The gap of Ba2BiInSe5 (1.4 eV) is narrower than that of Pb2V2Se2O11 (2.39 eV).